By experiment, one obtains for CdS (P63mc, wurtzite, to rock-salt (B1), approximate) a transition pressure of 20 kbar.